- Er (P63/mmc, A3 (hcp)): shear modulus (measured) 29.62 GPa
- Fe (polycrystal, 293 K): shear modulus (measured) 82 GPa
- Nd (isotropic aggregate, extrapolated to 0 K, averaged literature data, 0 K): shear modulus (measured) 15.2 GPa
- Mg (P63/mmc, Mg type (hcp)): shear modulus (measured) 16.9 GPa
- PbS (galena, isotropic mean value for mineral): shear modulus (measured) 32.6 GPa
- Ni (polycrystal, nanocrystalline electrodeposit, grain size 30 nm, quasi-isotropic): shear modulus (measured) 82.06 GPa
- Al2O3 (polycrystal, 298 K): shear modulus (measured) 163.62 GPa
- Mg (polycrystal, 293 K): shear modulus (measured) 17.5 GPa
- Fe (polycrystal, Armco iron, commercial purity): shear modulus (measured) 82 GPa
- Ni (annealed, 298 K): shear modulus (measured) 76 GPa
- NaCl (300 K): shear modulus (measured) 15 GPa
- La (hexagonal): shear modulus (measured) 14 GPa